Measured properties

V2GeC (MAX 211) was studied experimentally, and its bulk modulus equals 201 GPa.
As measured, NaCl (halite, adiabatic, 298 K) is found to have a bulk modulus of 24.9 GPa.
As measured, Fe2SiO4 (adiabatic, isotropic average, 500 K) is found to have a bulk modulus of 134 GPa.
As measured, MnTe2 (pyrite) is found to have a bulk modulus of 32.4 GPa.
NaCl (Fm-3m, rock salt, adiabatic, from single-crystal elastic constants, 300 K) was studied experimentally, and its bulk modulus equals 24.7 GPa.
As measured, YbS (298 K) is found to have a bulk modulus of 72 GPa.
As measured, GdBa2Cu3O7 (powder, oxygen-deficient O7-δ) is found to have a bulk modulus of 155 GPa.
As measured, Ta (Im-3m, bcc) is found to have a bulk modulus of 200 GPa.
As measured, RbI (Fm-3m, rock salt, isothermal, 300 K) is found to have a bulk modulus of 10.25 GPa.
CaAl2Si2O8 (P-1, anorthite P-1, isothermal, K' fixed at 4, Al-Si order parameter 0.92) was studied experimentally, and its bulk modulus equals 83.3 GPa.
As measured, KF (6-coordinate) is found to have a bulk modulus of 29.3 GPa.
Fe0.924O (wüstite, isothermal) was studied experimentally, and its bulk modulus equals 142 GPa.
As measured, InSb (from single-crystal elastic constants, 400 K) is found to have a bulk modulus of 42.1 GPa.
As measured, LiF (Fm-3m, B1) is found to have a bulk modulus of 64.3 GPa.
As measured, SiO2 (P42/mnm, powder, stishovite (rutile type), isothermal, pressure derivative 4.29) is found to have a bulk modulus of 291 GPa.
As measured, Mg0.89Si0.89Al0.22O3 (perovskite, K' fixed at 4, extrapolated from 29-69 GPa data) is found to have a bulk modulus of 276 GPa.